composition	unit cell (experimental)
YBa2Cu3O7 (orthorhombic)	a = 3.815 Å, b = 3.882 Å, c = 11.67 Å